Laboratory data

| composition | defect level below the conduction band [eV], measured |
|---|---|
| Si (donor, for Cr) | 0.22 |